Reported measurements

As measured, CaMg0.954Ti0.046Al0.091Si1.909O6 (at 589 nm, clinopyroxene, least principal value) is found to have a refractive index of 1.673.

As measured, AlAs (at 4500 nm) is found to have a refractive index of 2.865.

As measured, CaBa(CO3)2 (at 589 nm, alstonite, greatest principal value) is found to have a refractive index of 1.6717.

SiO2 (amorphous, at 660 nm) was studied experimentally, and its refractive index equals 1.455.

CrSi2 (film, at 112.7 nm, polycrystalline film) was studied experimentally, and its refractive index equals 0.314.

As measured, Be3Al2Si6O18 (at 589 nm, beryl, red gem) is found to have a refractive index of 1.59.

As measured, HBO2 (P21/c, at 589 nm, monoclinic, HBO2-II, least principal value) is found to have a refractive index of 1.434.

NH4H2PO4 (at 530 nm, in the basal plane, 293 K) was studied experimentally, and its refractive index equals 1.53.

As measured, FeOHSO4(H2O)7 (at 589 nm, least principal value) is found to have a refractive index of 1.536.

As measured, AgI (at 589 nm, α (hexagonal, iodyrite), along c) is found to have a refractive index of 2.22.

As measured, KTa0.65Nb0.35O3 (at 550 nm, along c) is found to have a refractive index of 2.312.

As measured, KFe(SO4)2(H2O) (P21/m, at 589 nm, krausite, greatest principal value) is found to have a refractive index of 1.722.